Values from experiment

compound & method & bulk modulus [GPa] \\
\hline
B12As2 (rhombohedral (icosahedral), Vinet equation-of-state fit, up to 47 GPa, 298 K) & experiment & 150 \\
KF (6-coordinate) & experiment & 29 \\
CaMgSi2O6 (Ca-pyroxene, adiabatic) & experiment & 113 \\
NaCl (300 K) & experiment & 24 \\
TiN (polycrystal, 298 K) & experiment & 270 \\
Mo (Im-3m, bcc) & experiment & 261 \\
CaF2 (from single-crystal elastic constants, 240 K) & experiment & 92 \\
Eu3Fe5O12 (garnet, from single-crystal stiffnesses, 298 K) & experiment & 155 \\
AlAsO4 (trigonal) & experiment & 36 \\
KCl (cubic, from single-crystal elastic constants, 295 K) & experiment & 18 \\
Al (Fm-3m, fcc, 298 K) & experiment & 72 \\
Na0.98Ca0.01K0.01Al1.01Si2.99O8 (albite, isothermal, K' fixed at 4) & experiment & 58 \\